formula	elastic constant C33 (experimental) [GPa]
Gd (hexagonal, 298 K)	71.91
MgSiO3 (ilmenite)	382
Se (trigonal, 298 K)	83.6
P (black phosphorus, axis 3 layer normal)	53.6
Zn (hexagonal, adiabatic, 295 K)	63.47
ZnO (P63mc, film, wurtzite)	208
TiO2 (P42/mnm, rutile)	481.9
Al2O3 (corundum, 298 K)	501
Cd (P63/mmc, hcp, adiabatic, 300 K)	51.22
UPt3 (P63/mmc, hexagonal, 300 K)	289.1
Tl (75 K)	58.8
H2O (hexagonal ice, 257 K)	14.99